Experimental results

In the laboratory, Cu0.978Ge0.022 (α(Cu) solid solution, liquidus temperature) shows a melting point of 1354 K.

According to lab measurements, CO (β) has a melting point of 68.1 K.

According to lab measurements, GeO2 (quartz) has a melting point of 1384 K.

In the laboratory, Pb (99.73% Pb) shows a melting point of 600 K.

According to lab measurements, InSb has a melting point of 795 K.

In the laboratory, H2O (ice, freezing point at 1.01e5 Pa) shows a melting point of 273.15 K.

According to lab measurements, AlCl3 has a melting point of 465.7 K.

In the laboratory, H2 (solid, triple point, equilibrium hydrogen) shows a melting point of 13.804 K.

According to lab measurements, Y2O3 has a melting point of 2689 K.

According to lab measurements, TlAsTe2 has a melting point of 475 K.

In the laboratory, Zr (bcc) shows a melting point of 2128 K.

According to lab measurements, DyCl3 (AlCl3 type) has a melting point of 924 K.

In the laboratory, Al2O3 (dense) shows a melting point of 2322 K.

According to lab measurements, P (lower-melting modification) has a melting point of 317.3 K.

According to lab measurements, Nb (bcc) has a melting point of 2744 K.

In the laboratory, B4C shows a melting point of 2728 K.

In the laboratory, NiI2 shows a melting point of 1070 K.

In the laboratory, Cu2HgSiS4 shows a melting point of 1132 K.

In the laboratory, Ca3Si2O7 shows a melting point of 1718 K.

According to lab measurements, Rb2S has a melting point of 698.15 K.

In the laboratory, GdCa4O(BO3)3 (congruent) shows a melting point of 1756 K.

According to lab measurements, P (red V, triple point, under own vapour pressure) has a melting point of 862.7 K.

According to lab measurements, CaUO4 has a melting point of 2072 K.

In the laboratory, NaCl (Fm-3m, halite) shows a melting point of 1075 K.

In the laboratory, NiS shows a melting point of 1253 K.

According to lab measurements, BeAl6O10 has a melting point of 2186 K.

In the laboratory, NiS2 (cubic) shows a melting point of 1280 K.

According to lab measurements, Ti (β) has a melting point of 1943 K.

In the laboratory, ZrC (cubic) shows a melting point of 3690 K.

According to lab measurements, H2 (solid, triple point, normal hydrogen, 75% ortho) has a melting point of 13.95 K.

According to lab measurements, PbF2 (Fm-3m, β) has a melting point of 1094 K.

According to lab measurements, Se (hexagonal, grey) has a melting point of 493 K.